As measured, P4S3 (orthorhombic, 290 K) is found to have a density of 2 g/cm³. As measured, KNbO3 (Pm-3m, cubic perovskite, calculated from crystal structure) is found to have a density of 4.6 g/cm³.